Values from experiment

| compound | hole mass [m_e], experimental |
|---|---|
| Si (single value) | 0.56 |
| InAs (heavy holes) | 0.333 |
| GaN | 0.96 |
| Pb0.71Sn0.29Te (1e+18 carriers per cm³, rhombohedrally distorted, below structural transition, cyclotron mass, minimum-area orbit of L+ valley, low temperature, p-type, transverse) | 0.035 |